Reported measurements

[measured] GaAs ((110) face): surface energy = 0.86 J/m²
[measured] CaF2 (Fm-3m, (111) face, fluorite, in liquid nitrogen): surface energy = 0.45 J/m²
[measured] Si ((111) face, low temperature): surface energy = 1.2 J/m²
[measured] MgO (experimental): surface energy = 1.2 J/m²